Measured properties

When Mo (Rydberg-Vinet fit, updated ruby pressure scale, 300 K) is measured, the bulk modulus is 269 GPa.
Researchers measured MgSiO3 (perovskite, from data to 10 GPa, 298 K) and found that its bulk modulus is 260 GPa.
When Mg2SiO4 (Fd-3m, ringwoodite, adiabatic) is measured, the bulk modulus is 184 GPa.
When Ti (hcp) is measured, the bulk modulus is 110 GPa.
When Ge (from single-crystal elastic constants, 77.2 K) is measured, the bulk modulus is 76 GPa.
Researchers measured Cs2SO4 and found that its bulk modulus is 28 GPa.
Researchers measured CdGeAs2 and found that its bulk modulus is 70 GPa.
Researchers measured CdTe (adiabatic, 4 K) and found that its bulk modulus is 44 GPa.
When LiBr (Fm-3m, NaCl structure, adiabatic, 298 K) is measured, the bulk modulus is 24 GPa.
Researchers measured Ca2Mg5Si8O22(OH)2 (C2/m, tremolite) and found that its bulk modulus is 85 GPa.
Researchers measured Ne (solid, isothermal) and found that its bulk modulus is 1 GPa.
When Ni76P24 (amorphous) is measured, the bulk modulus is 109 GPa.
Researchers measured BeO (bromellite, isothermal) and found that its bulk modulus is 212 GPa.
When Mg2SiO4 (Pnma, forsterite, isothermal, 800 K) is measured, the bulk modulus is 116 GPa.
Researchers measured InAs (4-coordinate) and found that its bulk modulus is 59 GPa.
When Ag (from single-crystal elastic constants, 550 K) is measured, the bulk modulus is 98 GPa.
When MgSiO3 (perovskite, aggregate value from single-crystal moduli, 295 K) is measured, the bulk modulus is 245 GPa.
Researchers measured SiO2 (quartz) and found that its bulk modulus is 35 GPa.
When Ge (Fd-3m, diamond) is measured, the bulk modulus is 77 GPa.
When Pb (298 K) is measured, the bulk modulus is 42 GPa.
When MgO (Fm-3m, B1, from high-pressure experiments) is measured, the bulk modulus is 163 GPa.
When Ta (isothermal, 298 K) is measured, the bulk modulus is 194 GPa.
Researchers measured Mg2SiO4 (Imma, polycrystal, wadsleyite, adiabatic, anhydrous) and found that its bulk modulus is 170 GPa.
Researchers measured Sc (P63/mmc, α, close-packed hexagonal, 300 K) and found that its bulk modulus is 57 GPa.